The accepted value for the bandgap of lead carbonate is 4.4 eV.

Dibismuth trimolybdenum dodecaoxide (Bi2Mo3O12) is a semiconductor. Its bandgap is approximately 2.88 eV.